Measured properties

Researchers measured MnO (manganosite, inclusion in steel) and found that its Vickers hardness is 280 kgf/mm².

Researchers measured MoB2 (approximate, bulk or coating) and found that its Vickers hardness is 2350 kgf/mm².

When Fe3Zn10 (film, Γ, body-centred cubic, HV0.025, layer in hot-dip galvanized coating) is measured, the Vickers hardness is 326 kgf/mm².

When Cu1.99Ag0.01Cd0.77Zn0.14Fe0.10SnS4 (I-42m, cernyite, 50 g load, natural mineral) is measured, the Vickers hardness is 189 kgf/mm².

When Zr2Rh (as-cast, 33.3 at% Rh) is measured, the Vickers hardness is 440 kgf/mm².

Researchers measured SiO2 (quartz, 50 g load, along c) and found that its Vickers hardness is 1260 kgf/mm².